Measured properties

- FeCl3 (298 K): density (experimental) 2.9 g/cm³
- Se (α monoclinic, red, 293 K): density (experimental) 4.5 g/cm³
- CrSi2 (hexagonal, theoretical density): density (experimental) 5 g/cm³
- W0.752Re0.248 (bcc, composition converted from weight percent, 293 K): density (experimental) 20 g/cm³